Reported measurements

By experiment, one obtains for KNbO3 (at 633 nm, r13, unclamped) a Pockels coefficient of 28 pm/V.
Measurements on Pb(Zn0.2933Nb0.5867)Ti0.12O3 (r13, corrected for piezoelectric contribution, large uncertainty, 298 K) yield a Pockels coefficient of 7 pm/V.
By experiment, one obtains for LiNbO3 (effective r_c, combination of r33 and r13, unclamped (constant stress)) a Pockels coefficient of 19 pm/V.
By experiment, one obtains for LiNbO3 (point group 3m, r33, clamped) a Pockels coefficient of 30.8 pm/V.
By experiment, one obtains for KH2PO4 (at 633 nm, tetragonal -42m, r41, unclamped) a Pockels coefficient of 8 pm/V.
By experiment, one obtains for CdS (at 630 nm, hexagonal, 6mm, r33, clamped) a Pockels coefficient of 2.4 pm/V.
Measurements on LiNbO3 (point group 3m, r13, 298 K) yield a Pockels coefficient of 8.6 pm/V.
Measurements on CdS (P63mc, at 630 nm, wurtzite, r13, clamped, opposite sign to r33) yield a Pockels coefficient of 1.1 pm/V.